According to lab measurements, Ni (polycrystal, soft-annealed, at about 3000 Oe) has a saturation magnetostriction of -35 10⁻⁶.
In the laboratory, Fe7S8 (C2/c, monoclinic pyrrhotite) shows a saturation magnetostriction of 10 10⁻⁶.
In the laboratory, Tb3Fe5O12 (Ia-3d, garnet, along [111], 78 K) shows a saturation magnetostriction of 560 10⁻⁶.
In the laboratory, Fe80B20 (amorphous, 298 K) shows a saturation magnetostriction of 31 10⁻⁶.
In the laboratory, Co0.5Mn0.5Fe2O4 (along [100], 77 K) shows a saturation magnetostriction of -440 10⁻⁶.
According to lab measurements, Ni94.7Co0.4Sn4.9 (polycrystal, 90 K) has a saturation magnetostriction of -23 10⁻⁶.
According to lab measurements, Ni3Mn (ordered, along [111], 298 K) has a saturation magnetostriction of -0.5 10⁻⁶.
In the laboratory, Fe0.513Co0.487 (along [111]) shows a saturation magnetostriction of 31 10⁻⁶.
According to lab measurements, Ni3Fe (Pm-3m, ordered Cu3Au type, atomically ordered, along [100], 298 K) has a saturation magnetostriction of 13 10⁻⁶.
In the laboratory, Fe3O4 (along [100], 298 K) shows a saturation magnetostriction of -19 10⁻⁶.
According to lab measurements, Co (hcp, 298 K) has a saturation magnetostriction of -62 10⁻⁶.
In the laboratory, Fe3O4 (along [111], 298 K) shows a saturation magnetostriction of 80 10⁻⁶.
In the laboratory, Y3Fe4.52Sc0.48O12 (along [100], 300 K) shows a saturation magnetostriction of -0.91 10⁻⁶.
In the laboratory, Ni70Fe27B3 (Fm-3m, film, fcc, electroless film) shows a saturation magnetostriction of 5 10⁻⁶.
In the laboratory, Ho3Fe5O12 (Ia-3d, garnet, along [100], 298 K) shows a saturation magnetostriction of -3.4 10⁻⁶.
In the laboratory, Fe70.4Al29.6 (along [100]) shows a saturation magnetostriction of 17 10⁻⁶.
In the laboratory, NiFe2O4 (polycrystal) shows a saturation magnetostriction of -32 10⁻⁶.
According to lab measurements, Dy (78 K) has a saturation magnetostriction of 1400 10⁻⁶.
In the laboratory, Fe78Si9B13 (amorphous, film, dc magnetron sputtered) shows a saturation magnetostriction of 30 10⁻⁶.
According to lab measurements, Fe0.209Co0.791 (polycrystal, 80 wt% Co) has a saturation magnetostriction of 30 10⁻⁶.
According to lab measurements, Fe0.76Al0.24 (13 Al : 87 Fe, taken as weight percent) has a saturation magnetostriction of 40 10⁻⁶.